{"formula": "Np3S5 (site I, for Np, 4.2 K)", "source": "experimental", "quadrupole splitting [mm/s]": 2}
{"formula": "FeOOH (powder, lepidocrocite (γ), in mixture with green rust, for Fe, 298 K)", "source": "experimental", "quadrupole splitting [mm/s]": 0.66}
{"formula": "SnCl2 (for Sn)", "source": "experimental", "quadrupole splitting [mm/s]": 0.3}
{"formula": "Fe3(PO4)2(H2O)8 (Fe site 1, for Fe, 80 K)", "source": "experimental", "quadrupole splitting [mm/s]": 2.59}
{"formula": "Dy3Fe27.4Cr1.6 (Fe site group 3 of 5, for Fe, 4.2 K)", "source": "experimental", "quadrupole splitting [mm/s]": 0.03}
{"formula": "(NH4)2FeCl5(H2O) (for Fe, 200 K)", "source": "experimental", "quadrupole splitting [mm/s]": 0.32}
{"formula": "FeTiO3 (R-3, ilmenite, for Fe, 300 K)", "source": "experimental", "quadrupole splitting [mm/s]": 0.8}
{"formula": "Gd2Fe14C (16k2 site, for Fe, 4.2 K)", "source": "experimental", "quadrupole splitting [mm/s]": 0.1}
{"formula": "BaFe10.5Mn1.5O19 (powder, hexaferrite, 2a site, magnetic sextet, for Fe, 300 K)", "source": "experimental", "quadrupole splitting [mm/s]": 0.16}
{"formula": "Eu0.4Gd0.6FeO3 (for Eu, 298 K)", "source": "experimental", "quadrupole splitting [mm/s]": 5.83}
{"formula": "Ti2O3 (Fe2+ dopant in Ti2O3, for Fe)", "source": "experimental", "quadrupole splitting [mm/s]": 1}
{"formula": "FeC0.0683 (Fm-3m, austenite, Fe with one nearest C (ordered-model fit), for Fe)", "source": "experimental", "quadrupole splitting [mm/s]": 0.655}
{"formula": "Fe3C (Pnma, cementite (θ), synthesized, for Fe, 298 K)", "source": "experimental", "quadrupole splitting [mm/s]": 0.02}
{"formula": "Fe9O3(Si6O17)(OH)5 (P21/c, deerite, Fe2+, middle doublet; natural sample, minor Mg, Al, for Fe, 77 K)", "source": "experimental", "quadrupole splitting [mm/s]": 2.79}
{"formula": "BiFeO3 (rhombohedrally distorted perovskite, octahedral site 1 of two-sextet fit, for Fe, 298 K)", "source": "experimental", "quadrupole splitting [mm/s]": 0.4}
{"formula": "GdCr4Al8 (I4/mmm, ThMn12 type, for Gd)", "source": "experimental", "quadrupole splitting [mm/s]": 1.08}
{"formula": "FeFe(CN)6 (low-spin Fe(III) site, for Fe, 77 K)", "source": "experimental", "quadrupole splitting [mm/s]": 0.43}
{"formula": "Mn2SnO4 (Fd-3m, spinel, for Sn, 79 K)", "source": "experimental", "quadrupole splitting [mm/s]": 1.1}
{"formula": "TbMn6Sn5.4Ga0.6 (Sn-2c site, moments along c, for Sn, 167 K)", "source": "experimental", "quadrupole splitting [mm/s]": 1.11}
{"formula": "SnF4(BrF3)2 (for Sn)", "source": "experimental", "quadrupole splitting [mm/s]": 0.87}
{"formula": "CoFeF5(H2O)7 (Fe3+ in FeF5(OH2) octahedra, for Fe, 293 K)", "source": "experimental", "quadrupole splitting [mm/s]": 0.44}
{"formula": "LiSn (1a site, for Sn, 298 K)", "source": "experimental", "quadrupole splitting [mm/s]": 0.91}
{"formula": "FeTiO3 (R-3, ilmenite, ilmenite component in lunar rock, for Fe, 77 K)", "source": "experimental", "quadrupole splitting [mm/s]": 1.01}
{"formula": "Fe3(PO4)2 (graftonite, Fe2+, M2 site, 44% area, natural mineral, for Fe, 298 K)", "source": "experimental", "quadrupole splitting [mm/s]": 1.84}
{"formula": "Fe4N (Fe site with two nearest N atoms, for Fe)", "source": "experimental", "quadrupole splitting [mm/s]": 0.5}
{"formula": "BaFe12O19 (hexaferrite, 2a site, for Fe, 80 K)", "source": "experimental", "quadrupole splitting [mm/s]": 0.24}
{"formula": "Zr2Fe (Fd-3m, NiTi2 type, for Fe, 298 K)", "source": "experimental", "quadrupole splitting [mm/s]": 0.24}
{"formula": "Cu2FeSnS4 (tetragonal, for Fe, 4.2 K)", "source": "experimental", "quadrupole splitting [mm/s]": 2.7}
{"formula": "Ca2Fe(PO4)2(H2O)4 (anapaite, Fe2+ site, for Fe, 298 K)", "source": "experimental", "quadrupole splitting [mm/s]": 2.49}
{"formula": "CaZrTi0.4Nb0.8Fe0.8O7 (polycrystal, zirconolite, five-coordinate Fe3+ site, for Fe, 298 K)", "source": "experimental", "quadrupole splitting [mm/s]": 2.39}
{"formula": "Fe3(PO4)2(OH)2(H2O)8 (ferrolaueite, Fe3+, 30% area, natural mineral, for Fe, 298 K)", "source": "experimental", "quadrupole splitting [mm/s]": 1.31}
{"formula": "Lu2Fe14B (4e site, for Fe, 298 K)", "source": "experimental", "quadrupole splitting [mm/s]": 0.32}